Values from experiment

formula	ordered moment (lab-measured) [μB]
Er0.8Dy0.2 (c-axis component of cone, average per rare-earth atom, along c, 4.2 K)	7.1
URu2Si2 (tetragonal, approximate, for U, along c)	0.04
Ni0.95Cr0.05 (in 57.3 kOe, for Ni, 4.2 K)	0.38
Y2Fe14B (P42/mnm, 8j1 site, for Fe, 4.2 K)	2.8
Fe2.625Cr0.375Al0.5Si0.5 (Fm-3m, powder, DO3, Fe on B sites, nominal composition, for Fe, 10 K)	2.2
Ho3Fe5O12 (Ia-3d, garnet, for Ho)	8
MnS (P63mc, wurtzite, for Mn)	5
NpAl2 (Fd-3m, cubic Laves phase (MgCu2 type), for Np)	1.5